{"formula": "NH4H2AsO4 (at 750 nm, in the basal plane)", "source": "measured", "refractive index": 1.5704}
{"formula": "Na3AlF6 (at 589 nm, least principal value)", "source": "measured", "refractive index": 1.3376}